Pb2As2S5 (dufrénoysite) | measured | unit cell c = 8.37 Å
InS (oP8) | measured | unit cell a = 4.44 Å, b = 10.64 Å, c = 3.94 Å
Cu3AsSe4 (I-42d) | measured | unit cell c = 10.96 Å
KNa2ErSi8O19(H2O)5 (AV-9) | measured | unit cell a = 23.95 Å, b = 14.01 Å, c = 6.55 Å
Li8Sn10O4S20(H2O)31 (triclinic, 173 K) | measured | unit cell a = 11.23 Å, b = 13.1 Å, c = 23.73 Å
SiO2 (low quartz, trigonal) | measured | unit cell a = 4.91 Å, c = 5.4 Å
Co (Fm-3m, fcc, phase stable above 417 C) | measured | unit cell a = 3.55 Å
AgPbSbS3 (freieslebenite, monoclinic) | measured | unit cell a = 7.53 Å
RbB2H5.6O6.3 (298 K) | measured | unit cell a = 11.28 Å, b = 13.1 Å, c = 16.75 Å
Cr2N (hexagonal) | measured | unit cell a = 4.8 Å, c = 4.47 Å
Sb2ZnO4 (P42/mbc, Pb3O4 type) | measured | unit cell a = 8.49 Å, c = 5.92 Å
Ba2BiInS5 (293 K) | measured | unit cell a = 4.25 Å, b = 18.25 Å, c = 12.69 Å
Ni10P3Sn5 (Ni10P3Sn5 type, triclinic, in Ni-P-Sn sample annealed at 200 °C) | measured | unit cell a = 6.47 Å
NaCa2Al2(AsO4)2F4(OH)2(H2O) (esperanzaite, monoclinic) | measured | unit cell a = 9.69 Å, b = 10.74 Å, c = 5.55 Å
HgPr (Pm-3m, CsCl type) | measured | unit cell a = 3.8 Å
Y2Fe17C1.0 (P63/mmc, Th2Ni17 type) | measured | unit cell a = 8.54 Å, c = 8.35 Å
C36SbCl5 (stage 3 graphite intercalation compound, c-axis identity period (layer repeat)) | measured | unit cell c = 16.07 Å
SnSSe (P-3m1, CdI2 type (C6)) | measured | unit cell c = 6.05 Å
VOCl (FeOCl type) | measured | unit cell a = 3.77 Å, b = 7.93 Å, c = 3.29 Å
MgCu2 (Fd-3m, MgCu2 type (C15)) | measured | unit cell a = 7.01 Å
Pb4O2(OH)2(SO4) (triclinic) | measured | unit cell a = 6.38 Å, b = 7.45 Å, c = 10.31 Å
Al6Fe (orthorhombic, metastable phase) | measured | unit cell a = 6.49 Å, b = 7.44 Å, c = 8.79 Å
Zr0.82Y0.36O2.18 (cubic) | measured | unit cell a = 5.16 Å
NaGaBP2O7(OH)3 (monoclinic) | measured | unit cell a = 10.41 Å, b = 8.09 Å, c = 9.1 Å
Ni10P3Sn5 (Ni10P3Sn5 type, triclinic, annealed at 700 °C, in Ni-P-Sn multiphase sample) | measured | unit cell c = 10.12 Å
TbNiAl0.2In0.8 (powder, 300 K) | measured | unit cell a = 7.36 Å, c = 3.78 Å
Ag2.14Pb1.66Mn0.50Sb6.16S12 (uchucchacuaite, orthorhombic) | measured | unit cell a = 12.91 Å, b = 19.27 Å, c = 4.21 Å
CuHoPbS3 (orthorhombic) | measured | unit cell a = 3.92 Å, b = 12.92 Å, c = 10.16 Å
Fe1.01Te0.5Se0.5 (P4/nmm, polycrystal, tetragonal PbO-type, arc-melted, nominal composition, Fe impurity present) | measured | unit cell a = 3.8 Å, c = 6.02 Å
XeF2IF5 (I4/m) | measured | unit cell a = 7.65 Å, c = 10.94 Å
Ca4(SiO4)(SO4)Cl2 (orthorhombic) | measured | unit cell a = 6.28 Å, b = 7 Å, c = 10.9 Å
Gd2Si2O7 (orthorhombic, Pna21) | measured | unit cell a = 13.87 Å, b = 5.07 Å, c = 8.33 Å